Reported measurements

Experiment gives Mn2V2O7 (thortveitite type) a density of 3.8 g/cm³.
Experiment gives (CaO)2(Al2O3)(SiO2)(H2O)8 a density of 1.9 g/cm³.
Experiment gives Ca3Fe2Si3O12 (demantoid garnet) a density of 3.9 g/cm³.
Experiment gives Mn3Al2Si3O12 (Ia-3d, spessartite garnet, natural gem, 298 K) a density of 4.2 g/cm³.
Experiment gives Al2O3 (α) a density of 4 g/cm³.
Experiments find that Fe2SiO4 (fayalite, specific gravity, 298 K) has a density of 4.4 g/cm³.
Experiment gives (H3O)Fe3(SO4)2(OH)6 (R-3m, hydronium jarosite) a density of 3 g/cm³.
Experiment gives Al2(UO2)(PO4)2(OH)2(H2O)8 (furongite, triclinic) a density of 3 g/cm³.
Experiment gives KNaCO3(H2O)6 a density of 1.6 g/cm³.
Experiment gives Fe2O3 (R-3c, haematite, mineral specific gravity) a density of 5.2 g/cm³.
Experiment gives LuB66 (cubic, theoretical density from lattice) a density of 2.8 g/cm³.
Experiment gives Re2P a density of 16 g/cm³.